- NdFe11TiN (298 K): saturation magnetisation (lab-measured) 1.45 T
- Fe0.224Ni0.776 (saturation induction, 78.5% Ni taken as wt%): saturation magnetisation (lab-measured) 1.08 T
- La0.2Lu1.6Sm0.6Ca0.6Ge0.6Fe4.4O12 (Ia-3d, film, garnet): saturation magnetisation (lab-measured) 0.0784 T
- Co (0 K): saturation magnetisation (lab-measured) 1.815 T
- Sm2Fe17N3 (298 K): saturation magnetisation (lab-measured) 1.54 T
- NiFe2O4 (Fd-3m, spinel, 300 K): saturation magnetisation (lab-measured) 0.32 T
- MnFe2O4 (298 K): saturation magnetisation (lab-measured) 0.52 T
- Sm2Fe17N2.9 (298 K): saturation magnetisation (lab-measured) 1.52 T